Task: give the experimental result for Cu2Mo6O2S6 (R-3, Mo6PbS8 type).
Answer: superconducting temperature 9 K

Q: What superconducting temperature has been measured for Tl2Ba2CaCu2O8 (film, Tl-2212, MOCVD precursor annealed in Tl2O vapor)?
A: 105 K.

Task: give the experimental result for PrRu4As12 (filled skutterudite).
Answer: superconducting temperature 2.4 K

Task: give the experimental result for Ba0.6K0.4Fe2As2 (approximate, before irradiation).
Answer: superconducting temperature 38 K

Task: give the experimental result for MoRe.
Answer: superconducting temperature 7.8 K

Task: give the experimental result for GeTa3 (Pm-3n, A15 (Cr3Si type)).
Answer: superconducting temperature 8 K

Task: give the experimental result for Al (pure, zero field, ITS-90).
Answer: superconducting temperature 1.181 K

Task: give the experimental result for PdTe2.
Answer: superconducting temperature 1.53 K

Task: give the experimental result for Lu1.2Mo6Se8 (R-3, Chevrel).
Answer: superconducting temperature 6.2 K

Task: give the experimental result for LaRhSn (P-62m, ZrNiAl type, along a).
Answer: superconducting temperature 1.9 K

Task: give the experimental result for Nb10Mo35Ru35Rh10Pd10 (P63/mmc, hcp-related, multisite).
Answer: superconducting temperature 5.6 K

Task: give the experimental result for Sc13C10 (cubic).
Answer: superconducting temperature 8.5 K

Q: What superconducting temperature has been measured for Lu0.7Ca0.3Ba2Cu3O6.25 (powder, tetragonal, argon annealed)?
A: 58 K.

Q: What superconducting temperature has been measured for Al (cubic, zero magnetic field)?
A: 1.171 K.

Task: give the experimental result for Ta33.5Nb33.5Hf11Mo11W11.
Answer: superconducting temperature 4.3 K

Task: give the experimental result for Ti0.17Zr0.83 (α^m (martensitic), annealed in beta field).
Answer: superconducting temperature 1.01 K

Q: What superconducting temperature has been measured for Si0.233V0.751O0.016 (Pm-3n, A15)?
A: 15.94 K.

Task: give the experimental result for Cd.
Answer: superconducting temperature 0.519 K

Task: give the experimental result for HgBa2Ca2Cu3O8 (Hg-1223, after 72 h oxygen anneal at 300 C).
Answer: superconducting temperature 135 K

Q: What superconducting temperature has been measured for LaS (Fm-3m, B1 (NaCl type))?
A: 0.84 K.

Q: What superconducting temperature has been measured for LaRu3Si2 (LaRu3Si2 type)?
A: 7.6 K.

Q: What superconducting temperature has been measured for IrMo3 (Pm-3n, A15)?
A: 8.8 K.

Task: give the experimental result for YRe2.
Answer: superconducting temperature 1.8 K

Q: What superconducting temperature has been measured for Nb3Pt (Pm-3n, polycrystal, A15, midpoint, ordered by annealing at 900 C, before irradiation)?
A: 10.55 K.